Laboratory data

Measurements on Cu0.8536Zn0.1464 (273 K) yield a resistivity of 4.37 μΩ cm.
Measurements on Cu (printed as conductivity, 273 K) yield a resistivity of 1.56 μΩ cm.
Measurements on TiC (Fm-3m, NaCl type) yield a resistivity of 68.2 μΩ cm.
Measurements on Ni (99.8% pure, 298 K) yield a resistivity of 8 μΩ cm.
By experiment, one obtains for Mg (P63/mmc, hcp, electrical conductivity, 300 K) a resistivity of 4.29 μΩ cm.
By experiment, one obtains for Na (323.75 K) a resistivity of 5.72 μΩ cm.
By experiment, one obtains for Hf (P63/mmc, hcp, 273 K) a resistivity of 30 μΩ cm.
Measurements on Ni0.78Cr0.22 (annealed, 80 wt% Ni 20 wt% Cr) yield a resistivity of 107 μΩ cm.
Measurements on Ta0.489W0.511 (300 K) yield a resistivity of 19.2 μΩ cm.
By experiment, one obtains for Sc (residual resistivity subtracted, 80 K) a resistivity of 8 μΩ cm.
Measurements on Pt (773 K) yield a resistivity of 27.9 μΩ cm.
By experiment, one obtains for Mg (ideal, residual resistivity subtracted, 295 K) a resistivity of 4.3 μΩ cm.
By experiment, one obtains for CrSi (293 K) a resistivity of 129.5 μΩ cm.
By experiment, one obtains for Rh (conductivity, 194.9 K) a resistivity of 3.09 μΩ cm.
By experiment, one obtains for Th (Fm-3m, fcc, 298 K) a resistivity of 13.1 μΩ cm.
By experiment, one obtains for Sn (interpolated between 293 and 313 K, 300 K) a resistivity of 13.194 μΩ cm.
Measurements on NiSi (298 K) yield a resistivity of 29 μΩ cm.
By experiment, one obtains for Al64Cu20Co15Si1 (decagonal quasicrystal, along c, 298 K) a resistivity of 50 μΩ cm.
Measurements on Cu (IEC standard value for electrical conductor grade, 293 K) yield a resistivity of 1.7241 μΩ cm.
By experiment, one obtains for Al (200 K) a resistivity of 1.6 μΩ cm.
Measurements on Cu0.683Ni0.317 (alloy, composition converted from wt%, 400 K) yield a resistivity of 36.89 μΩ cm.
By experiment, one obtains for Nb (ideal, residual resistivity subtracted, 295 K) a resistivity of 14.5 μΩ cm.
By experiment, one obtains for Nb0.705Sn0.295 (vapour-deposited strip, Tc 18.3 K, 300 K) a resistivity of 81 μΩ cm.
By experiment, one obtains for Ag (approximate, 273 K) a resistivity of 1.52 μΩ cm.